Values from experiment

## K3Li2Nb5O15 (at 1064.2 nm, d31, relative to d11 of SiO2)
Experimental results
second-harmonic coefficient: 5.8 pm/V

## Ba2NaNb5O15 (d31)
Experimental results
second-harmonic coefficient: -12 pm/V

## SiO2 (at 1064 nm, α-quartz, d11)
Experimental results
second-harmonic coefficient: 0.32 pm/V

## CdGeAs2 (I-42d, chalcopyrite)
Experimental results
second-harmonic coefficient: 282 pm/V

## NH4H2PO4 (at 632.8 nm, d312)
Experimental results
second-harmonic coefficient: 0.55 pm/V

## BaB2O4 (at 532 nm, β, d22, absolute value)
Experimental results
second-harmonic coefficient: 2.6 pm/V

## K3Li2Nb5O15 (at 1060 nm, d31, measured relative to LiNbO3 d31)
Experimental results
second-harmonic coefficient: 7.8 pm/V

## ZnGeP2 (d36)
Experimental results
second-harmonic coefficient: 75.4 pm/V